| compound | bulk modulus [GPa], experimental |
|---|---|
| SiC (ceramic) | 213 |
| SrO (adiabatic) | 91 |